Measured properties

Al2O3 (sapphire) | experimental | Abbe number 70.5
SiO2 (amorphous, fused silica) | experimental | Abbe number 68.5
LiF | experimental | Abbe number 99
Ge (infrared, for 3-5 um band, not visible) | experimental | Abbe number 103.4
CaF2 | experimental | Abbe number 95.15
SiO2 (amorphous) | experimental | Abbe number 65
NaCl (rock salt, e line, F' and C' lines, 293 K) | experimental | Abbe number 42.5
CaF2 (Fm-3m, fluorite) | experimental | Abbe number 95.3
Sr(PO3)2 (amorphous, glass, e-line Abbe number) | experimental | Abbe number 66
SiO2 (amorphous) | experimental | Abbe number 67.6
ZnS (8-12 um band, not visible) | experimental | Abbe number 22.8
MgO (Fm-3m, periclase) | experimental | Abbe number 53.6